Experimental results

composition & method & density [g/cm³] \\
\hline
Nd4W3O15 (P42/nmc, directly measured density) & experiment & 7.24 \\
FeAl2(SO4)4(H2O)22 (halotrichite, monoclinic) & experiment & 1.89 \\
NaCl (printed as relative density) & experiment & 2.165 \\
MgHPO4(H2O)3 (newberyite, specific gravity of mineral) & experiment & 2.1 \\
NaHSO4 (triclinic) & experiment & 2.435 \\
Na5(NH4)Mn3(B9P6O33(OH)3)(H2O)1.5 (hexagonal, calculated from X-ray cell) & experiment & 2.635 \\
Zn2Fe(PO4)2(H2O)4 (phosphophyllite, from specific gravity) & experiment & 3.08 \\
Ni (given as specific gravity, 298 K) & experiment & 8.9 \\
Th (80 K) & experiment & 11.779 \\
Mo2C & experiment & 8.82 \\
Ni6Al2(CO3)(OH)16(H2O)4 (takovite, from X-ray cell) & experiment & 2.79 \\
KNbO3 (Pm-3m, cubic perovskite, calculated from crystal structure) & experiment & 4.634 \\